Experimental results

| compound | unit cell, experimental |
|---|---|
| LaCo0.96Ge2 (CeNiSi2 type) | a = 4.309 Å, b = 16.88 Å, c = 4.238 Å |
| Pb3Sb2S6 (falkmanite, monoclinic) | b = 23.52 Å |
| NaPr9(SiO4)6O2 (P63/m, powder, apatite) | a = 9.58 Å, c = 7.08 Å |
| V5Si3 (P63/mcm, D8_8) | a = 7.12 Å, c = 4.832 Å |
| CaSnO3 (perovskite, cubic perovskite cell) | a = 3.93 Å |
| HgGa2Se4 (I-4) | c = 10.826 Å |
| KSmSiS4 (monoclinic) | a = 6.426 Å, b = 6.582 Å, c = 8.602 Å |
| CuBr (α, 758 K) | a = 4.59 Å |